compound & method & transition pressure [GPa] \\
\hline
SbBr3 (I, to phase II, 323 K) & experiment & 0.257 \\